Laboratory data

According to lab measurements, Th (Fm-3m, ccp, 1723 K) has a unit cell of a = 5.18 Å.

According to lab measurements, Nd2(MoO4)3 (La2(MoO4)3 type) has a unit cell of a = 5.3 Å, c = 11.6 Å.

In the laboratory, HgS (F-43m, zinc blende) shows a unit cell of a = 5.872 Å.

According to lab measurements, Cu2V2O7 (ziesite (β)) has a unit cell of a = 7.689 Å, b = 8.029 Å, c = 10.107 Å.

According to lab measurements, Ca5(PO4)3F (P63/m, fluorapatite, natural mineral, minor REE and Cl) has a unit cell of a = 9.391 Å, c = 6.878 Å.

In the laboratory, LiMnAlO4 (Fd-3m, spinel) shows a unit cell of a = 8.12 Å.

According to lab measurements, PuC2 (cubic, 1983 K) has a unit cell of a = 5.7 Å.

According to lab measurements, Pb8BiNa(PO4)6Cl2 (P63/m, apatite) has a unit cell of a = 9.888 Å, c = 7.217 Å.

According to lab measurements, Sr5Co3F19 has a unit cell of a = 14.241 Å, c = 7.296 Å.

In the laboratory, MoC0.74 (Fm-3m, α-MoC1-x, NaCl-B1 type, splat cooled, about 42.5 at.% C) shows a unit cell of a = 4.278 Å.

In the laboratory, YbPd2P2 (I4/mmm, powder, ThCr2Si2 type) shows a unit cell of a = 4.088 Å, c = 9.721 Å.

In the laboratory, Sr(Ca0.5U0.5)O3 (orthorhombic) shows a unit cell of a = 6.06 Å, b = 8.46 Å, c = 5.93 Å.

According to lab measurements, TbFeO3 (orthorhombic) has a unit cell of a = 5.326 Å, b = 5.602 Å, c = 7.635 Å.

According to lab measurements, MgFe2O4 (Fd-3m, spinel) has a unit cell of a = 8.383 Å.

In the laboratory, Ca1.55Eu0.45MnO4 (orthorhombic) shows a unit cell of a = 5.374 Å, b = 5.344 Å, c = 11.76 Å.

According to lab measurements, Tl4S3 (monoclinic) has a unit cell of a = 7.972 Å, b = 7.757 Å, c = 13.03 Å.

In the laboratory, GeO2 (tetragonal) shows a unit cell of a = 4.403 Å, c = 2.866 Å.

In the laboratory, K2Hg3Ge2S8 (α, orthorhombic) shows a unit cell of c = 8.328 Å.

According to lab measurements, Rh (fcc, 293 K) has a unit cell of a = 3.803 Å.

According to lab measurements, Ca(Pr0.5Ta0.5)O3 (perovskite, monoclinic) has a unit cell of a = 4.06 Å, b = 4.05 Å, c = 4.06 Å.

In the laboratory, Fe2P2O7 (triclinic cell) shows a unit cell of a = 6.649 Å, b = 8.484 Å, c = 4.488 Å.

In the laboratory, BaCaZrGeO6 (perovskite, pseudocubic cell, tetragonal) shows a unit cell of a = 4.172 Å.

In the laboratory, FePSe3 (R-3, 154 K) shows a unit cell of a = 6.273 Å, c = 19.812 Å.

In the laboratory, Li2Sr6CdGe4S16 (cubic) shows a unit cell of a = 13.916 Å.

According to lab measurements, Cr3C2 (orthorhombic) has a unit cell of a = 11.488 Å.

In the laboratory, KIO2F2 shows a unit cell of a = 8.38 Å, b = 8.41 Å, c = 5.97 Å.

According to lab measurements, CsNO3 (CsCl type, high-temperature form, above 161 C) has a unit cell of a = 4.49 Å.

In the laboratory, CoFe2O4 (Fd-3m, powder, spinel) shows a unit cell of a = 8.388 Å.

According to lab measurements, CuLa3GeS7 (hexagonal) has a unit cell of a = 10.3 Å.

According to lab measurements, ZrS2 has a unit cell of a = 3.665 Å, c = 5.835 Å.

According to lab measurements, CsHgGdSe3 (orthorhombic, 153 K) has a unit cell of a = 4.276 Å, b = 15.877 Å, c = 11.114 Å.

In the laboratory, LaF3 (P-3c1, hexagonal LaF3 type) shows a unit cell of a = 7.186 Å, c = 7.352 Å.